Values from experiment

## Nb0.6Pd0.4 (I-43m, α-Mn type)
Measured results
Debye temperature: 333 K

## CuCl (γ)
Measured results
Debye temperature: 164 K

## Zn (from sound speed, elastic)
Measured results
Debye temperature: 305 K

## KBr (effective value at T near half the Debye temperature, calorimetric)
Measured results
Debye temperature: 180 K

## SrF2 (Fm-3m, fluorite, low-temperature limit)
Measured results
Debye temperature: 382 K

## Sr8Zn8Ge38 (calorimetric)
Measured results
Debye temperature: 290 K

## Mg5Tl2 (Ibam, orthorhombic, resistivity)
Measured results
Debye temperature: 125 K

## Li (isotope 6Li, from data near half the Debye temperature, calorimetric)
Measured results
Debye temperature: 367 K

## KBr (from low-temperature T^3 dependence, calorimetric)
Measured results
Debye temperature: 173 K

## HgTe
Measured results
Debye temperature: 147 K

## Zr3RhH5.5 (amorphous, made by hydriding crystalline Zr3Rh, calorimetric)
Measured results
Debye temperature: 379 K

## Cu (from room-temperature isotropic elastic constants, elastic, 298 K)
Measured results
Debye temperature: 332 K

## GaSb (F-43m, zincblende, referred to 0 K, elastic, 0 K)
Measured results
Debye temperature: 266.1 K

## Cu (from low-temperature T^3 heat capacity, calorimetric)
Measured results
Debye temperature: 348 K

## TaC0.95 (Fm-3m, B1 (NaCl type), calorimetric)
Measured results
Debye temperature: 489 K

## Re (low temperature)
Measured results
Debye temperature: 416 K